{"formula": "LiDyF4 (incongruent)", "source": "experimental", "melting point [°C]": 820}
{"formula": "Ga3Nd5 (incongruent)", "source": "experimental", "melting point [°C]": 884}
{"formula": "FeO (Fm-3m, wüstite, NaCl type, iron-deficient Fe1-xO)", "source": "experimental", "melting point [°C]": 1377}
{"formula": "K2SO4", "source": "experimental", "melting point [°C]": 1066}